Ca0.7Nd0.3Ti0.7Al0.3O3 (ceramic, at microwave frequency, slow cooled) | experimental | static permittivity 45
BaTiO3 (film, evaporated ferroelectric thin film) | experimental | static permittivity 820
SrBi2Ta2O9 (film, layered perovskite, at 1 MHz, zero bias, polycrystalline 230 nm sol-gel film on Pt, 298 K) | experimental | static permittivity 205
CaSO4(H2O)2 (component 22, 298 K) | experimental | static permittivity 5.24
SiO2 (amorphous, film) | experimental | static permittivity 3.6
BeO (ceramic, substrate ceramic, at 1 MHz) | experimental | static permittivity 6.7
Al2O3 (ceramic, nominal 99.5% Al2O3, at 1 MHz, 298 K) | experimental | static permittivity 9.7
NaBr (298 K) | experimental | static permittivity 6.27
ZnO (P63mc, wurtzite, clamped, in the basal plane) | experimental | static permittivity 8.15
K0.45Na0.55NbO3 (ceramic, perovskite, 0.5 mol% K4CuNb8O23-doped, textured, F001 95%) | experimental | static permittivity 432
Pb5Ge3O11 (ceramic, sintered body) | experimental | static permittivity 38
Ba0.54Sr0.46Ti0.9Ga0.05Ta0.05O3 (ceramic, at 1.73 GHz, 82% dense) | experimental | static permittivity 592.4